Reported measurements

Measurements on V3O5 (298 K) yield a formation enthalpy of -1933 kJ/mol.

By experiment, one obtains for Mo2B a formation enthalpy of -121 kJ/mol.

By experiment, one obtains for CrN (carlsbergite, 298 K) a formation enthalpy of -117.2 kJ/mol.

By experiment, one obtains for NbBr5 a formation enthalpy of -565 kJ/mol.

Measurements on KI3 (298 K) yield a formation enthalpy of -320.5 kJ/mol.

Measurements on ZnSe (α, from 635-693 K data, 298 K) yield a formation enthalpy of -177.3 kJ/mol.

Measurements on PbSe (cubic) yield a formation enthalpy of -103 kJ/mol.

By experiment, one obtains for Cu2SnTe3 (298 K) a formation enthalpy of -118.7 kJ/mol.

By experiment, one obtains for ZrF4 (298 K) a formation enthalpy of -1911.3 kJ/mol.

Measurements on SbCl3 (298 K) yield a formation enthalpy of -382 kJ/mol.

By experiment, one obtains for BaSO4 (Pnma, barite, 298 K) a formation enthalpy of -1473.2 kJ/mol.

By experiment, one obtains for PuO1.61 (298 K) a formation enthalpy of -884.5 kJ/mol.